Measured properties

In the laboratory, ZrBe13 (303.15 K) shows a heat capacity of 241 J/(mol K).

According to lab measurements, NaCl has a heat capacity of 51 J/(mol K).

In the laboratory, P (amorphous) shows a heat capacity of 22 J/(mol K).

According to lab measurements, BeAl2O4 (298.78 K) has a heat capacity of 106 J/(mol K).

According to lab measurements, Ba (298 K) has a heat capacity of 26 J/(mol K).

According to lab measurements, Cu (polycrystal, microwave-sintered pure copper, 298 K) has a heat capacity of 24 J/(mol K).

According to lab measurements, Al (mean Cp over the temperature range, 290 to 373 K) has a heat capacity of 24 J/(mol K).

In the laboratory, TiO2 (273 to 373 K) shows a heat capacity of 60 J/(mol K).